Ca2FeSi2O7 (ferroåkermanite) | measured | density 3.23 g/cm³
Ag2S (acanthite, specific gravity of mineral) | measured | density 7.18 g/cm³